CuFeSe2 (Pm-3m, at 400 nm, eskebornite, R2, maximum polarisation) was studied experimentally, and its reflectance equals 28 %.
As measured, Pt (film, at 700 nm, electrolytically deposited) is found to have a reflectance of 69 %.
SiC (at 460 nm) was studied experimentally, and its reflectance equals 21 %.
C (Fd-3m, at 20000 nm, diamond) was studied experimentally, and its reflectance equals 16.6 %.
SnO2 (at 22000 nm, cassiterite, natural crystal, along c) was studied experimentally, and its reflectance equals 54 %.
As measured, AgCuS (Cmcm, at 640 nm, stromeyerite, R2, polished section) is found to have a reflectance of 28.9 %.
As measured, TlCl (at 94000 nm, residual-ray band) is found to have a reflectance of 80.6 %.
Ag (film, at 400 nm, freshly evaporated mirror coating) was studied experimentally, and its reflectance equals 95.6 %.
As measured, Mo (at 10000 nm) is found to have a reflectance of 98.5 %.
Au (gold, approximate, visible light) was studied experimentally, and its reflectance equals 74 %.
Bi4TeS2 (R-3m, at 580 nm, joséite, R2, higher of two polarisations, natural mineral) was studied experimentally, and its reflectance equals 61.1 %.
As measured, K (at 472 nm) is found to have a reflectance of 86.9 %.